Values from experiment

[measured] Bi (293 K): resistivity = 121 μΩ cm
[measured] Cu0.994Pd0.006 (99 wt% Cu, 100 K): resistivity = 0.91 μΩ cm
[measured] Ag (hard (cold-worked), 273 K): resistivity = 1.63 μΩ cm
[measured] LaNiO3 (film, 120 nm film on LAO, 299 K): resistivity = 760 μΩ cm
[measured] Al (293 K): resistivity = 2.621 μΩ cm
[measured] Ca (α (fcc), 273 K): resistivity = 3.16 μΩ cm
[measured] W2C (α, 2273 K): resistivity = 125 μΩ cm
[measured] Ag0.899Pd0.101 (composition converted from weight percent): resistivity = 5.3 μΩ cm
[measured] Mo (1000 K): resistivity = 23.9 μΩ cm
[measured] Ag0.855Cd0.145 (composition converted from weight percent): resistivity = 4.93 μΩ cm
[measured] Ni (Fm-3m, fcc, 293 K): resistivity = 6.9 μΩ cm
[measured] Nb (293 K): resistivity = 13.2 μΩ cm
[measured] Au (1000 K): resistivity = 8.85 μΩ cm
[measured] La (hcp): resistivity = 59 μΩ cm
[measured] Mg (polycrystal, 400 K): resistivity = 6.18 μΩ cm
[measured] Zn (350 K): resistivity = 7.37 μΩ cm
[measured] Ir (ccp, 273 K): resistivity = 4.71 μΩ cm
[measured] Sc (P63/mmc, α, close-packed hexagonal, along c, 298 K): resistivity = 26.9 μΩ cm
[measured] Co (electrical conductivity, 293 K): resistivity = 5.71 μΩ cm
[measured] Cu0.228Pd0.772 (polycrystal, 400 K): resistivity = 39.35 μΩ cm
[measured] Cu (commercially pure wrought copper, C10100-C10300, 293 K): resistivity = 1.71 μΩ cm
[measured] Fe (273 K): resistivity = 8.9 μΩ cm
[measured] Al70Ni15Co15 (decagonal quasicrystal, in the basal plane, 298 K): resistivity = 164 μΩ cm
[measured] NbC (approximate value, very pure stoichiometric carbide, 298 K): resistivity = 50 μΩ cm
[measured] Au (printed as conductivity, 298 K): resistivity = 2.22 μΩ cm
[measured] Cu (1273 K): resistivity = 9.42 μΩ cm
[measured] U (α, ±10%, along [001], 273 K): resistivity = 26.2 μΩ cm
[measured] Ag (ideally pure, 200 K): resistivity = 1.04 μΩ cm
[measured] Co (1400 K): resistivity = 88 μΩ cm
[measured] Fe0.942Si0.058: resistivity = 48 μΩ cm
[measured] Er (ideal, residual resistivity subtracted, 295 K): resistivity = 81 μΩ cm
[measured] Mg3Bi2 (printed as conductivity, nominal 40.0 at% Bi, 623 K): resistivity = 450 μΩ cm